Measured properties

compound & method & vacancy migration energy [eV] \\
\hline
LiBr (for Li) & experiment & 0.39 \\
Fe0.61Al0.39 (Pm-3m, B2, effective enthalpy) & experiment & 1.7 \\
PbF2 (Fm-3m, fluorite, anion vacancy, well below Tc, for F) & experiment & 0.2 \\
Au (polycrystal, annealing near 60 C) & experiment & 0.66 \\
Zn (hcp) & experiment & 0.44 \\
NaCl (for Na) & experiment & 0.68 \\
KCl (free vacancy, for Cl) & experiment & 0.85 \\
KSCN (low-temperature phase, for K) & experiment & 0.49 \\
Ge (neutral vacancy, p-type or intrinsic) & experiment & 0.52 \\
Fe (γ (fcc)) & experiment & 1.3 \\